[experimental] InP ((100) face, n-type, chemically etched surface, Au/Ti contact, with Ti, 300 K): Schottky barrier for electrons = 0.42 eV
[experimental] Si ((100) face, n-type, epitaxial (100), 7-fold {111}A interface, with NiSi2): Schottky barrier for electrons = 0.65 eV
[experimental] SiC (6H, n-type, C face, with Al, 300 K): Schottky barrier for electrons = 0.25 eV
[experimental] GaAs ((100) face, 1e+16 carriers per cm³, n-type, wet etched surface, mean of distribution, with Au, 298 K): Schottky barrier for electrons = 0.86 eV